- Cu (tabulated as Cv, said usable as Cp, 300 K): heat capacity (experimental) 5.8 cal/(mol K)
- U3O8 (mean over the temperature range, 276 to 314 K): heat capacity (experimental) 59.8 cal/(mol K)
- Ta (273 K): heat capacity (experimental) 6.174 cal/(mol K)
- AgCl (298 K): heat capacity (experimental) 12.1 cal/(mol K)
- NaCl (mean over 0-100 C, 273 to 373 K): heat capacity (experimental) 12.27 cal/(mol K)
- Fe3O4 (magnetite, 298 K): heat capacity (experimental) 36.3 cal/(mol K)
- KOH: heat capacity (experimental) 15.75 cal/(mol K)
- Fe2SiO4 (298 K): heat capacity (experimental) 31.75 cal/(mol K)